Values from experiment

## ZnP2 (monoclinic, direct, exciton series limit, E parallel c, exciton reflection spectra, along c, 4.2 K)
Measured results
band gap: 1.6 eV